compound, source, unit cell
Mg2Nd8Si6O26 (apatite), experimental, "a = 9.45 Å, c = 6.86 Å"
"Zr0.85Ca0.15O1.85 (Fm-3m, fluorite, solid solution formed at 1600 C)", experimental, a = 5.131 Å
"K2SO4 (β, Pmcn setting, 832 K)", experimental, "a = 5.927 Å, b = 10.318 Å, c = 7.882 Å"
"Ti5Si3 (P63/mcm, D8_8 (Mn5Si3 type))", experimental, "a = 7.463 Å, c = 5.165 Å"
Ag8GeS6 (cubic), experimental, a = 10.706 Å
Na2Hg3Ge2Se8 (tetragonal), experimental, "a = 9.194 Å, c = 9.544 Å"
"CsB5O8 (γ, 298 K)", experimental, "a = 8.697 Å, b = 8.431 Å, c = 21.41 Å"
"AgBiTe2 (Fm-3m, halite, high-temperature form, 298 K)", experimental, a = 6.155 Å